In the laboratory, As (373 K) shows a thermal conductivity of 42.7 W/(m K).
In the laboratory, Si (400 K) shows a thermal conductivity of 98.9 W/(m K).
According to lab measurements, CoGa2O4 (Fd-3m, spinel, 298 K) has a thermal conductivity of 13.4 W/(m K).
In the laboratory, C (diamond, type IIa, 300 K) shows a thermal conductivity of 2300 W/(m K).
In the laboratory, Si3N4 (ceramic, sintered, 298 K) shows a thermal conductivity of 21.8 W/(m K).
In the laboratory, SiC (P63mc, ceramic, 6H, hot-pressed with small BeO addition, >99% dense, minor 4H and 15R, 298 K) shows a thermal conductivity of 270 W/(m K).
According to lab measurements, LaB6 (ceramic, lattice part, Wiedemann-Franz electronic part subtracted, hot-pressed sample, 298 K) has a thermal conductivity of 3.3 W/(m K).
In the laboratory, Li (194 K) shows a thermal conductivity of 90 W/(m K).
According to lab measurements, NdB6 (Pm-3m, CaB6 type) has a thermal conductivity of 47.3 W/(m K).
In the laboratory, ZrB2 (ceramic, hot-pressed commercial product, ZrB2 main component, density 5.80 g/cm3) shows a thermal conductivity of 64.43 W/(m K).
In the laboratory, W (polycrystal, 200 K) shows a thermal conductivity of 188 W/(m K).
In the laboratory, Pt (200 K) shows a thermal conductivity of 72.4 W/(m K).